Experimental results

## Si (approximate, limited by pressure-induced phase transformation, 298 K)
Experimental results
indentation hardness: 10 GPa

## Al2O3 (film, magnetron-sputtered coating on stainless steel, low crystallinity)
Experimental results
indentation hardness: 9.7 GPa